Measurements on Ge (interstitial diffusion, p-type crystals, for Cu, 623 to 1023 K) yield a diffusion prefactor D0 of 0.004 cm²/s. Measurements on Sn (for Sn, in the basal plane) yield a diffusion prefactor D0 of 4.4 cm²/s. By experiment, one obtains for Mo (for H) a diffusion prefactor D0 of 0.0004 cm²/s. Measurements on Pb0.66Tl0.34 (for Pb, 480 to 596 K) yield a diffusion prefactor D0 of 0.367 cm²/s. By experiment, one obtains for MgO (for Al, 1838 to 2173 K) a diffusion prefactor D0 of 2.2 cm²/s. Measurements on SiC (for Ga) yield a diffusion prefactor D0 of 0.17 cm²/s. By experiment, one obtains for Tm2O3 (chemical diffusion, oxidation of substoichiometric oxide in air, for O) a diffusion prefactor D0 of 0.0114 cm²/s. Measurements on Cu (fcc, for Ni) yield a diffusion prefactor D0 of 2.7 cm²/s.